Values from experiment

Al3Mg2 (at 578 nm) by measurement -> reflectance 84.5 %
Si (at 2000 nm) by measurement -> reflectance 28 %
Ag (film, at 650 nm, chemically deposited) by measurement -> reflectance 94.7 %
Ni (film, at 2000 nm) by measurement -> reflectance 83.1 %
Ag4MnSb2S6 (P21/c, at 580 nm, samsonite, R2, higher value of anisotropic polished section) by measurement -> reflectance 29.2 %
Cu2S (chalcocite, in air, visible light, rounded) by measurement -> reflectance 30 %
Al (at 1000 nm) by measurement -> reflectance 96 %
Cu (at 9000 nm, polished surface) by measurement -> reflectance 98 %
Pd1.99As0.81Bi0.2 (at 650 nm, R1 polarisation, natural mineral) by measurement -> reflectance 55.8 %
FeSbS (at 600 nm, gudmundite, mean over grains, unpolarised light, in air) by measurement -> reflectance 50.5 %
Ag (at 500 nm, polished, near-normal incidence) by measurement -> reflectance 95.2 %
Ag2ZnSnS4 (at 640 nm, pirquitasite, R2, natural Fe-bearing grain) by measurement -> reflectance 21.3 %
IrAs2 (P21/c, at 470 nm, iridarsenite, R1, natural grain with minor Ru) by measurement -> reflectance 47.2 %
CaWO4 (scheelite) by measurement -> reflectance 10 %
Cu6TlSe4 (at 400 nm, sabatierite, R1 of anisotropic section) by measurement -> reflectance 31.1 %
FeAs2 (Pnnm, at 640 nm, loellingite, R2, polarised, natural mineral) by measurement -> reflectance 50 %
C (P63/mmc, at 420 nm, graphite, minimum) by measurement -> reflectance 8 %
TlAg2Au3Sb10S10 (at 400 nm, criddleite, R2, higher reflectance of anisotropic section) by measurement -> reflectance 41.8 %
Cr (at 670 nm) by measurement -> reflectance 69 %
Ir (at 546 nm, native iridium, cubic, natural mineral, in air) by measurement -> reflectance 71 %
Bi3Te2S (P-3m1, at 580 nm, sulphotsumoite, R2, higher of two polarised values) by measurement -> reflectance 58 %
GaAs (at 351 nm) by measurement -> reflectance 42 %
PbS (at 540 nm, galena) by measurement -> reflectance 42 %
FeAl2O4 (Fd-3m, at 589 nm, hercynite) by measurement -> reflectance 8 %
Bi2Te2S (R-3m, at 640 nm, tetradymite, R1, lower of the two polarised reflectances) by measurement -> reflectance 53.4 %
Ag (at 600 nm) by measurement -> reflectance 98.9 %
Ni9Sb2S8 (P4/mmm, at 400 nm, tučekite, R2, polished section, natural mineral with minor Fe, Co) by measurement -> reflectance 38.2 %
Al2O3 (at 11000 nm, sapphire) by measurement -> reflectance 63 %
Ni3Bi2S2 (at 470 nm, parkerite, in air, polished section, minimum (Rp) vibration direction) by measurement -> reflectance 43.3 %
Zn (at 5240 nm, cast) by measurement -> reflectance 97.2 %
Cu3SbSe4 (I-42m, at 400 nm, permingeatite, R2, polished section of natural mineral) by measurement -> reflectance 30.9 %
Al (film, at 2000 nm, evaporated) by measurement -> reflectance 95 %